Laboratory data

- Rb (body-centered cubic, 100 K): unit cell (experimental) a = 5.63 Å
- LaOF (powder, γ (tetragonal), 948 K): unit cell (experimental) a = 4.131 Å, c = 5.859 Å
- FeRh2S4 (Fd-3m, spinel, impure sample): unit cell (experimental) a = 9.8 Å
- (ZnS)0.931(CuAlS2)0.069 (F-43m, zincblende): unit cell (experimental) a = 5.4 Å
- SbV3 (Pm-3n, A15): unit cell (experimental) a = 4.941 Å
- CeO2 (cubic cell): unit cell (experimental) a = 5.411 Å
- Ni2Si (orthorhombic): unit cell (experimental) c = 7.036 Å
- K7Th6F31 (R-3): unit cell (experimental) a = 15.293 Å
- FeSb2 (loellingite, 298 K): unit cell (experimental) c = 3.197 Å
- FeS2 (Pa-3, pyrite): unit cell (experimental) a = 5.408 Å
- CuRh2S4 (Fd-3m, spinel): unit cell (experimental) a = 9.72 Å
- Nb4N3 (γ, tetragonal, nitrogen-poor form): unit cell (experimental) a = 4.385 Å, c = 4.31 Å